Values from experiment

formula & method & density [g/cm³] \\
\hline
FeCO3 (siderite, specific gravity) & experiment & 3.85 \\
TlAlF4 & experiment & 6.1 \\